formula, source, Curie temperature [°C]
"(MnO)0.237(ZnO)0.236(Fe2O3)0.527 (ceramic, hot-pressed)", measured, 110
"Mg1.1333Fe1.8V0.0667O4 (Fd-3m, ceramic, spinel, quenched from 900 C)", measured, 274
"Pt0.557Cr0.443 (ordered fcc, 17.5 wt% Cr, approximate)", measured, 850
Fe0.5Ni0.5 (nominal 50% Ni), measured, 490
"Pr2(Fe0.9Co0.1)14B (polycrystal, nanocrystalline ribbon)", measured, 385
Ni0.9818Mn0.0182 (polycrystal), measured, 332
"Fe3O4 (Fd-3m, powder, spinel, fine-grained, crystallites about 60 nm)", measured, 576
MnCr2O4 (spinel), measured, -233
Ni (fcc), measured, 353
(CuO)22.5(ZnO)27.5(Fe2O3)50 (ceramic), measured, 90
"Y1.2Ca0.75Sm0.3Tm0.75Fe4.25Ge0.75O12 (Ia-3d, film, garnet)", measured, 224
"Mn0.62Zn0.38Fe2O4 (ceramic, spinel)", measured, 150